{"formula": "NdPO2S2(H2O)5.5 (P21/c, shorter of two P-O distances, for P-O)", "source": "lab-measured", "bond length [Å]": 1.5}